Measured properties

formula	longitudinal speed of sound (experimental) [km/s]
CsI (along [111], 295.55 K)	2.1
PbMoO4 (along [001])	3.6
GaAs (along [110])	5.2
Fe3Si (along [110], 293 K)	6.8
NH4Al(SO4)2(H2O)12 (cubic, Hill average of single-crystal constants, 298 K)	4
CaMgSi2O6 (diopside, along [001])	8.6